Laboratory data

Experiments find that Fe5C2 (third of three Fe sites, for Fe, 298 K) has a hyperfine field of 110 kOe. Experiment gives Sr2FeMoO6 (polycrystal, tetragonal double perovskite, Fe on ordered site, strongly disordered, annealed 960 C, for Fe, 10 K) a hyperfine field of 480 kOe. Experiment gives Fe2O3 (R-3c, powder, hematite, natural mineral in iron ore, for Fe, 300 K) a hyperfine field of 516 kOe. Experiments find that Ba2FeMoO6 (polycrystal, cubic double perovskite, mis-site Fe on Mo site, annealed 1300 C, for Fe, 10 K) has a hyperfine field of 520 kOe. Experiments find that YBa2(Cu0.91Fe0.09)3O6.5 (Cu(2) site, for Fe, 4.1 K) has a hyperfine field of 514 kOe. Experiments find that Ni (dilute Pd impurity in Ni host, for Pd) has a hyperfine field of 194 kOe. Experiment gives Fe2O3 (powder, γ, for Fe, 298 K) a hyperfine field of 498 kOe. Experiments find that MnP (higher-frequency line of two, for Mn, 82 K) has a hyperfine field of 136 kOe. Experiment gives Fe3(PO4)2(OH)3(H2O)5 (ferristrunzite, Fe3+ at Fe(2) or Fe(1) site, component S2, most probable field, for Fe, 21 K) a hyperfine field of 407 kOe. Experiments find that K0.5FeF3 (Fe3+ site, for Fe, 20 K) has a hyperfine field of 590 kOe. Experiments find that Mn2Sn (approximate, field sign positive, for Sn) has a hyperfine field of 200 kOe. Experiment gives Tm3Fe5O12 (Ia-3d, garnet, second of two Tm sites, for Tm, 20 K) a hyperfine field of 810 kOe.